{"formula": "PbCO3 (Pnma, at 589 nm, cerussite, least principal value)", "source": "measured", "refractive index": 1.8}
{"formula": "Gd2(MoO4)3 (at 457.9 nm, along b)", "source": "measured", "refractive index": 1.8758}
{"formula": "CdS (at 4300 nm)", "source": "measured", "refractive index": 2.26}
{"formula": "BiFeO3 (film, at 600 nm, polycrystalline film, graded-index model, 298 K)", "source": "measured", "refractive index": 3.22}
{"formula": "Na2Fe(CN)5NO(H2O)2 (at 589 nm, greatest principal value)", "source": "measured", "refractive index": 1.605}
{"formula": "Ga2O3 (at 980 nm, higher of two values)", "source": "measured", "refractive index": 1.88}
{"formula": "Na3AlF6 (at 589 nm, greatest principal value)", "source": "measured", "refractive index": 1.3387}
{"formula": "HCaPO4(H2O)2 (at 589 nm, greatest principal value)", "source": "measured", "refractive index": 1.551}
{"formula": "K3NaFeCl6 (at 589 nm, rinneite, in the basal plane)", "source": "measured", "refractive index": 1.5886}
{"formula": "BaTiO3 (at 670 nm, tetragonal (4mm), in the basal plane)", "source": "measured", "refractive index": 2.42}
{"formula": "Na0.5Ca0.5Al0.5Mg0.5Si2O6 (P2, at 589 nm, omphacite, least principal value)", "source": "measured", "refractive index": 1.689}
{"formula": "NiFe2O4 (Fd-3m, at 589 nm, trevorite)", "source": "measured", "refractive index": 2.3}
{"formula": "KAlSi2O6 (at 589 nm, leucite, middle principal value)", "source": "measured", "refractive index": 1.508}
{"formula": "C (Fd-3m, at 10000 nm, diamond, approximate value, near 1000 cm-1, type II, 298 K)", "source": "measured", "refractive index": 2.4}
{"formula": "KAlSi3O8 (at 589 nm, amazonite (triclinic), least principal value)", "source": "measured", "refractive index": 1.52}
{"formula": "K2Co(SO4)2(H2O)6 (at 535 nm, monoclinic, middle principal value)", "source": "measured", "refractive index": 1.4889}